Task: give the experimental result for Cu3Ga5Se9 (reflectivity, 300 K).
Answer: band gap 1.74 eV

Task: give the experimental result for PbTe (extrapolated to 0 K, 0 K).
Answer: band gap 0.19 eV

Q: What band gap has been measured for MoSe2 (indirect, photocurrent spectroscopy)?
A: 1.06 eV.

Q: What band gap has been measured for Se?
A: 1.7 eV.

Q: What band gap has been measured for Si (photoconduction onset)?
A: 1.1 eV.

Task: give the experimental result for GaInP2 (p-type).
Answer: band gap 1.83 eV

Task: give the experimental result for Al0.45Ga0.55As (at direct-indirect crossover).
Answer: band gap 1.98 eV

Q: What band gap has been measured for AgBr?
A: 2.9 eV.

Q: What band gap has been measured for ZrO2 (film, photoconductivity)?
A: 5.4 eV.

Q: What band gap has been measured for Cs4GeP4S12 (monoclinic)?
A: 3.1 eV.

Task: give the experimental result for Ga2Se3.
Answer: band gap 1.9 eV

Task: give the experimental result for CsSb (orthorhombic).
Answer: band gap 0.8 eV